Re (hcp, 293 K) by measurement -> density 21.05 g/cm³
NH4N(NO2)2 (solid) by measurement -> density 1.8 g/cm³
MnSb (P63/mmc, NiAs type) by measurement -> density 6.86 g/cm³
(NH4)2SO4 (orthorhombic, 273 K) by measurement -> density 1.7779 g/cm³
Bi2S3 (Pnma, bismuthinite, calculated from cell) by measurement -> density 6.81 g/cm³
Cr3Ge (Pm-3n, cubic) by measurement -> density 7.28 g/cm³
Mn2(PO4)(OH) (P21/c, triploidite, from X-ray cell) by measurement -> density 3.8 g/cm³
CaAl2Si2O8 (anorthite, specific gravity) by measurement -> density 2.76 g/cm³